Experimental results

## ZnO (film, 8.6e+18 carriers per cm³, p-type, N-doped)
Experimental results
hole mobility: 24.1 cm²/(V s)

## SrCu2O2 (6.1e+17 carriers per cm³, tetragonal, K-doped, p-type, 300 K)
Experimental results
hole mobility: 0.46 cm²/(V s)

## AgInSe2 (Bridgman-grown bulk crystal, 300 K)
Experimental results
hole mobility: 383 cm²/(V s)

## InP (pure material, 300 K)
Experimental results
hole mobility: 150 cm²/(V s)

## GaSb (relatively pure samples, Hall, 300 K)
Experimental results
hole mobility: 1624 cm²/(V s)

## ZnO (film, 1e+18 carriers per cm³, p-type, Sb-doped, MBE on n-Si (100))
Experimental results
hole mobility: 22.4 cm²/(V s)

## Zn3P2 (P42/nmc, tetragonal)
Experimental results
hole mobility: 100 cm²/(V s)

## PbTe (1.7e+19 carriers per cm³, p-type, carrier density from 77 K Hall coefficient, Hall, 296 K)
Experimental results
hole mobility: 871 cm²/(V s)

## GaP (F-43m, 1e+19 carriers per cm³, zincblende, 300 K)
Experimental results
hole mobility: 30 cm²/(V s)

## Si (9e+15 carriers per cm³, majority carriers, p-type Czochralski, compensated with B and P)
Experimental results
hole mobility: 323 cm²/(V s)

## Ge (Fd-3m, diamond, 300 K)
Experimental results
hole mobility: 1500 cm²/(V s)

## InSe
Experimental results
hole mobility: 5 cm²/(V s)